Laboratory data

As measured, Pb(Mn0.3333Nb0.6667)0.07(Ni0.3333Nb0.6667)0.10(Zr0.5Ti0.5)0.83O3 (ceramic, with ZnO and Nb2O5 additions, sintered at 940 C) is found to have a piezoelectric coefficient d33 of 386 pC/N.